formula & method & Curie temperature [K] \\
\hline
Ba2Mg2Fe12O22 (R-3m, Y-type hexaferrite) & experiment & 550 \\
Fe3Ge (hexagonal) & experiment & 655 \\